formula	elastic constant C13 (experimental) [GPa]
Hg (trigonal, 83 K)	30.3
AlN (P63mc, wurtzite)	98.9
Sc	29.4
Re (adiabatic, 298 K)	206
Sn (I41/amd, β (body-centered tetragonal))	39.1
Re (298 K)	206
Zn (hexagonal, adiabatic, 298 K)	50
WC	267
SiO2 (quartz, average of three determinations, natural quartz, constant field, IRE 1945 axes)	11.42
Sb (trigonal)	26.15
Y (P63/mmc, hcp, 350 K)	21
LiTaO3 (constant field, 298 K)	80
AlPO4 (berlinite, constant electric field, 298 K)	9.6
La3Ga5.5Nb0.5O14 (langasite type)	102.25
CdS (P63mc, wurtzite)	46.2
Ti (hexagonal, 298 K)	66
Si3N4 (P63/m, β, whiskers)	120
KH2PO4 (tetragonal, 298 K)	16
Zn (hcp)	50.1
(NH4)2BeF4 (200 K)	17
Fe2SiO4 (300 K)	98.7
NH4H2PO4 (tetragonal)	19.4
SbSI (paraelectric (phase I), constant electric displacement, 295 K)	9.3
Ru (P63/mmc, hcp, 923 K)	169.1